Laboratory data

composition, source, mean surface energy [J/m²]
"Zn (P63/mmc, hcp)", measured, 0.8
Si, measured, 1.3
"W (in vacuum, 2000 K)", measured, 2.9
"Fe (solid, in helium, 1723 K)", measured, 2.3